Values from experiment

Cu2Se (Fm-3m, cubic, high-temperature, 443 K) was studied experimentally, and its unit cell equals a = 5.84 Å. As measured, Ba0.90Sr0.10TiO3 (ceramic, tetragonal perovskite) is found to have a unit cell of a = 3.987 Å, c = 4.017 Å. As measured, Ag1.75InSb5.75Se11 (monoclinic, 153 K) is found to have a unit cell of a = 13.419 Å, b = 4.084 Å, c = 19.165 Å. YBa2Cu3O7 (orthorhombic 1-2-3) was studied experimentally, and its unit cell equals a = 3.823 Å, b = 3.887 Å, c = 11.657 Å. As measured, Pb0.88Mn0.12Te (Fm-3m, NaCl type, approximate value) is found to have a unit cell of a = 6.4 Å. As measured, Th7Rh3 (P63mc, D10_2) is found to have a unit cell of c = 6.29 Å. Ca(Al0.84Ti0.16)12O19 was studied experimentally, and its unit cell equals a = 5.602 Å, c = 21.998 Å. MoOF4 was studied experimentally, and its unit cell equals a = 5.5 Å, b = 16.98 Å, c = 7.84 Å. As measured, Er2(SO4)3(H2O)8 (monoclinic) is found to have a unit cell of a = 13.45 Å, b = 6.673 Å, c = 18.2 Å. As measured, Cu5LuSe4 (hexagonal) is found to have a unit cell of a = 12.1 Å, c = 6.32 Å. Mo2C (P63/mmc, hexagonal close-packed L'3) was studied experimentally, and its unit cell equals a = 3.003 Å. MoC0.54 (α, orthorhombic) was studied experimentally, and its unit cell equals a = 4.736 Å, b = 6.024 Å, c = 5.217 Å. Pb2Sr2Y0.5Ca0.5Cu3O8 (polycrystal, orthorhombic) was studied experimentally, and its unit cell equals a = 5.37 Å, b = 5.42 Å, c = 15.79 Å. FeF2(H2O)4 (R-3m, form A, disordered rhombohedral, hexagonal axes) was studied experimentally, and its unit cell equals a = 9.5 Å, c = 4.82 Å. As measured, SmFe10V2 (I4/mmm, ThMn12 type) is found to have a unit cell of a = 8.537 Å, c = 4.772 Å. As measured, Zn2Mo6Se8 (Chevrel phase, rhombohedral, hexagonal axes) is found to have a unit cell of a = 10.053 Å, c = 10.824 Å.